Measured properties

Q: What defect level above the valence band has been measured for Si (for Pt)?
A: 0.22 eV.

Task: give the experimental result for GaAs (for Cu pair).
Answer: defect level above the valence band 0.24 eV

Q: What defect level above the valence band has been measured for Si (donor, substitutional Mn, for Mn)?
A: 0.34 eV.

Q: What defect level above the valence band has been measured for InSb (F-43m, zincblende, acceptor, for Zn)?
A: 0.01 eV.

Q: What defect level above the valence band has been measured for Si (CiOi, +/0 transition, 3 MeV proton irradiated, for interstitial carbon-interstitial oxygen pair)?
A: 0.384 eV.

Q: What defect level above the valence band has been measured for Si (acceptor, atomic configuration uncertain, for Pd)?
A: 0.34 eV.

Task: give the experimental result for CdTe (donor, isolated impurity, for Fe).
Answer: defect level above the valence band 0.6 eV

Task: give the experimental result for Ge (double acceptor, -/2-, deduced from diffusion modelling, for vacancy).
Answer: defect level above the valence band 0.14 eV

Q: What defect level above the valence band has been measured for Si (donor, +/0 transition, for interstitial C)?
A: 0.27 eV.

Q: What defect level above the valence band has been measured for GaAs (F-43m, acceptor, for Mn)?
A: 0.113 eV.

Q: What defect level above the valence band has been measured for TiO2 (I41/amd, anatase, for C)?
A: 0.46 eV.

Task: give the experimental result for ZnO (acceptor, approximate, for Na).
Answer: defect level above the valence band 0.3 eV

Q: What defect level above the valence band has been measured for InSb (acceptor, higher of two levels, for Cu)?
A: 0.056 eV.

Task: give the experimental result for GaN (P63mc, acceptor, one of several Zn levels, for Zn).
Answer: defect level above the valence band 1.42 eV

Task: give the experimental result for SiC (F-43m, 3C, acceptor, negatively charged vacancy, approximate, for Si vacancy).
Answer: defect level above the valence band 0.5 eV

Q: What defect level above the valence band has been measured for GaAs (acceptor, at acceptor concentration 1.5e17 cm-3, for Zn)?
A: 0.018 eV.